## Ag0.015Sn0.985Se (polycrystal, 8e+18 carriers per cm³, p-type, 773 K)
Experimental results
Seebeck coefficient: 344 μV/K

## Sn (tetragonal, 273 K)
Experimental results
Seebeck coefficient: -1 μV/K

## Bi2Te3 (film, 1e+20 carriers per cm³, n-type, (00l)-oriented film, in the basal plane, 298 K)
Experimental results
Seebeck coefficient: -200 μV/K

## VN0.85
Experimental results
Seebeck coefficient: 0.5 μV/K

## Pt (273 K)
Experimental results
Seebeck coefficient: -4.4 μV/K

## Pd5B2
Experimental results
Seebeck coefficient: 2 μV/K

## Pd (273 K)
Experimental results
Seebeck coefficient: -9 μV/K

## Sc (P63/mmc, α (hcp), in the basal plane, 298 K)
Experimental results
Seebeck coefficient: -8.6 μV/K